Reported measurements

In the laboratory, SiC (ceramic, 295 K) shows a thermal conductivity of 95 W/(m K). In the laboratory, Be (hcp) shows a thermal conductivity of 216 W/(m K). According to lab measurements, Si (7.8e+14 carriers per cm³, n-type, oxygen-doped, 273 K) has a thermal conductivity of 150 W/(m K). In the laboratory, Bi (in the basal plane, 77 K) shows a thermal conductivity of 27 W/(m K). In the laboratory, Fe (alpha (bcc), 99.9+% purity, 273 K) shows a thermal conductivity of 84 W/(m K). According to lab measurements, Pd (298 K) has a thermal conductivity of 70.7 W/(m K). According to lab measurements, Ir (total, at twice the Debye temperature) has a thermal conductivity of 140 W/(m K). According to lab measurements, CeO2 (Fm-3m, fluorite, 1273 K) has a thermal conductivity of 1.2 W/(m K). In the laboratory, MgAl2O4 (Fd-3m, spinel, 0% porosity, 1073 K) shows a thermal conductivity of 6.28 W/(m K). According to lab measurements, SiC (ceramic, 1 wt% Be additive, 2% porosity, 298 K) has a thermal conductivity of 260 W/(m K). In the laboratory, Al6Si2O13 (ceramic, mullite, corrected to zero porosity, 673 K) shows a thermal conductivity of 4.39 W/(m K). In the laboratory, CeFe4P12 (Im-3, polycrystal, 1.4e+19 carriers per cm³, filled skutterudite, total, p-type, hot-pressed, 99% dense, 300 K) shows a thermal conductivity of 14 W/(m K).